The band gap of AuGa is 0 eV, as it is metallic.

AuTh2 has no band gap: it is a metal.

The band gap of UAu2Al is 0 eV, as it is metallic.

LuAu has no band gap: it is a metal.